Values from experiment

Sn10W16O46 (mean, 4-coordinate Sn site, for Sn-O) | measured | bond length 2.2 Å
TlI (Cmcm, TlI type, for Tl-I) | measured | bond length 3.4 Å